Measured properties

Measurements on Na3AlF6 (cubic) yield a heat of fusion of 108 kJ/mol.
By experiment, one obtains for Au (Fm-3m, fcc) a heat of fusion of 12 kJ/mol.
Measurements on NaNO3 yield a heat of fusion of 16 kJ/mol.
By experiment, one obtains for TiBr4 a heat of fusion of 13 kJ/mol.
By experiment, one obtains for K2CrO4 a heat of fusion of 32 kJ/mol.
Measurements on KHF2 (β) yield a heat of fusion of 6.6 kJ/mol.
By experiment, one obtains for HClO4 (solid) a heat of fusion of 6.9 kJ/mol.
By experiment, one obtains for Sn (β (white)) a heat of fusion of 7.1 kJ/mol.
By experiment, one obtains for FeO a heat of fusion of 31 kJ/mol.
Measurements on H2S2O7 yield a heat of fusion of 13 kJ/mol.
Measurements on PdCl2 yield a heat of fusion of 18 kJ/mol.
By experiment, one obtains for SbF3 a heat of fusion of 21 kJ/mol.
By experiment, one obtains for CuCl a heat of fusion of 7.5 kJ/mol.
Measurements on MgO yield a heat of fusion of 78 kJ/mol.
By experiment, one obtains for BaF2 a heat of fusion of 23 kJ/mol.
By experiment, one obtains for Br2 (solid) a heat of fusion of 11 kJ/mol.
By experiment, one obtains for CaO a heat of fusion of 75 kJ/mol.
Measurements on NaClO3 (cubic) yield a heat of fusion of 21 kJ/mol.
Measurements on POCl3 yield a heat of fusion of 13 kJ/mol.
Measurements on CdSb yield a heat of fusion of 33 kJ/mol.
By experiment, one obtains for XeF4 (solid) a heat of fusion of 16 kJ/mol.
Measurements on Na2SO4(H2O)10 (incongruent, melts in its own crystal water) yield a heat of fusion of 69 kJ/mol.
Measurements on CaB2O4 yield a heat of fusion of 74 kJ/mol.
Measurements on KCl yield a heat of fusion of 27 kJ/mol.